By experiment, one obtains for Ca2Nb2O7 (P21) a density of 4.4 g/cm³. By experiment, one obtains for C (diamond, 298 K) a density of 3.5 g/cm³. By experiment, one obtains for Ce2(SO4)3(H2O)5 (monoclinic) a density of 3.2 g/cm³. By experiment, one obtains for NiAs (P63/mmc, hexagonal) a density of 7.7 g/cm³. By experiment, one obtains for Fe3.2Al1.6Si3.2O12 (majorite) a density of 4.4 g/cm³. By experiment, one obtains for TiO2 (P42/mnm, rutile, specific gravity, mineral) a density of 4.2 g/cm³. By experiment, one obtains for Ca3Mn1.5Al0.5(SiO4)2(OH)4 (I41/acd, henritermierite) a density of 3.4 g/cm³. By experiment, one obtains for Mg5(CO3)4(OH)2(H2O)5 (giorgiosite) a density of 2.1 g/cm³. By experiment, one obtains for Nd2WO6 (C2/c, monoclinic, scheelite-related, X-ray density) a density of 7.5 g/cm³. By experiment, one obtains for MnSO4(H2O)5 (triclinic, 298 K) a density of 2 g/cm³. By experiment, one obtains for Rb2ZrCl6 (298 K) a density of 2.9 g/cm³. Measurements on Fe3(AsO4)2(H2O)8 (C2/m, parasymplesite, calculated from X-ray cell) yield a density of 3.1 g/cm³. By experiment, one obtains for CaZn(CO3)2 (R-3, minrecordite, dolomite type, specific gravity) a density of 3.5 g/cm³. Measurements on Pu (α, given as specific gravity, 293 K) yield a density of 20 g/cm³. By experiment, one obtains for Ar (solid, solid at the triple point) a density of 1.6 g/cm³. By experiment, one obtains for Gd (P63/mmc, hcp, calculated from cell dimensions) a density of 7.9 g/cm³. By experiment, one obtains for SmCl3(H2O)6 a density of 2.4 g/cm³. By experiment, one obtains for NaPO3 (amorphous, metaphosphate glass) a density of 2.5 g/cm³. Measurements on WO2 yield a density of 11 g/cm³. By experiment, one obtains for Cd(H2PO4)2(H2O)2 (triclinic) a density of 2.7 g/cm³. By experiment, one obtains for Cu(IO3)2 (288 K) a density of 5.2 g/cm³. Measurements on Rb2Hg3Sn2S8 (monoclinic, calculated from X-ray cell) yield a density of 4.8 g/cm³. Measurements on PbCd0.5W0.5O3 (perovskite, from unit-cell volume) yield a density of 9.5 g/cm³. Measurements on NaFe3Al6B3Si6O30F (buergerite (tourmaline), average for natural mineral) yield a density of 3.3 g/cm³.